Values from experiment

As measured, Cu(NH3)2(NO3)2 is found to have a density of 2.29 g/cm³.
As measured, Ce2S3 (γ) is found to have a density of 5.18 g/cm³.
Li3PO4 (Pmn21, lithiophosphate, X-ray density from cell) was studied experimentally, and its density equals 2.479 g/cm³.
As measured, K0.5Na0.5NbO3 (theoretical (X-ray) density) is found to have a density of 4.51 g/cm³.
CaS was studied experimentally, and its density equals 2.59 g/cm³.
PbCuAsS3 (Pmn21, seligmannite, calculated from cell) was studied experimentally, and its density equals 5.41 g/cm³.
Cu (80 K) was studied experimentally, and its density equals 9.0171 g/cm³.
As measured, Be2C is found to have a density of 2.44 g/cm³.